According to lab measurements, Bi4Ge3O12 (I-43d, eulytine) has a Vickers hardness of 533 kgf/mm².

In the laboratory, Mo0.628W0.372 (77 K) shows a Vickers hardness of 508 kgf/mm².

According to lab measurements, USn0.8Ni4.2 (microhardness) has a Vickers hardness of 645 kgf/mm².

According to lab measurements, Pd8As3 (stillwaterite, 50 g load) has a Vickers hardness of 384 kgf/mm².

According to lab measurements, Ag (hydrogen-annealed at 650 C) has a Vickers hardness of 25 kgf/mm².

In the laboratory, Al3Sc (Pm-3m, L1_2, 298 K) shows a Vickers hardness of 142 kgf/mm².

According to lab measurements, Y has a Vickers hardness of 38 kgf/mm².

In the laboratory, FeO(OH) (γ, lepidocrocite) shows a Vickers hardness of 402 kgf/mm².

In the laboratory, W (HV10) shows a Vickers hardness of 385 kgf/mm².

According to lab measurements, W ((111) face, 300 g load, zone melted) has a Vickers hardness of 393 kgf/mm².

According to lab measurements, Al2O3 (R-3c, α (corundum), microhardness) has a Vickers hardness of 2300 kgf/mm².

In the laboratory, Al2O3 (ceramic, hot pressed) shows a Vickers hardness of 2500 kgf/mm².

In the laboratory, (ZrO2)0.97(Y2O3)0.03 (ceramic, tetragonal) shows a Vickers hardness of 1200 kgf/mm².

In the laboratory, Al (99.99%, annealed) shows a Vickers hardness of 20 kgf/mm².

According to lab measurements, Mg (polycrystal, extruded, microwave sintered powder, 98.5% purity, 0.12% porosity) has a Vickers hardness of 40 kgf/mm².

In the laboratory, Pt (Fm-3m, fcc, annealed, 298 K) shows a Vickers hardness of 40 kgf/mm².